- Fe(UO2)2(PO4)2(H2O)8 (at 589 nm, bassetite, least principal value): refractive index (measured) 1.6
- Ca4B10O19(H2O)7 (at 589 nm, priceite, natural, Furnace Creek, least principal value): refractive index (measured) 1.6
- TlFe(SO4)2(H2O)12 (at 589 nm, 290 K): refractive index (measured) 1.5
- BaF2 (at 588 nm): refractive index (measured) 1.5